Experimental results

LaHg2 (P-3m1, CeCd2 type, trigonal) by measurement -> unit cell a = 4.96 Å, c = 3.65 Å
Cs2LiScBr6 (P-3m1, 2L) by measurement -> unit cell a = 7.618 Å, c = 6.513 Å
Co2N (oP6) by measurement -> unit cell a = 4.606 Å, b = 4.344 Å, c = 2.854 Å
HgTl2SiSe4 (tetragonal) by measurement -> unit cell a = 8.003 Å, c = 6.688 Å
Tb2Co7H2.7 by measurement -> unit cell a = 5.011 Å, c = 38.964 Å
Mg0.8Mn0.2Fe2O4 by measurement -> unit cell a = 8.38 Å
CuPb5(SeO3)4Cl4 (sarrabusite, monoclinic) by measurement -> unit cell a = 24.917 Å, b = 5.506 Å
LiMgN (Fm-3m, antifluorite, disordered Li/Mg) by measurement -> unit cell a = 4.97 Å
MnHfF6 (R-3, LiSbF6 type, low-temperature form, at or below 185 K) by measurement -> unit cell c = 14.11 Å
CaTiO3 (powder, orthorhombic perovskite, lightly Eu-doped phosphor) by measurement -> unit cell a = 5.38 Å, b = 5.44 Å, c = 7.639 Å
Mg (P63/mmc, hexagonal, phase in as-cast multiphase Mg-Ca-Mn-Zr-Y alloy) by measurement -> unit cell a = 3.22 Å, c = 5.23 Å
(CaO(Fe2O3)6)97(La2O3)3 (P63/mmc, magnetoplumbite) by measurement -> unit cell a = 5.882 Å, c = 22.94 Å